CsZnDyTe₃ is a semiconductor with a bandgap of 2.12 eV. The conduction band of cesium bismuthide (Cs₃Bi) lies 0.5 eV above its valence band.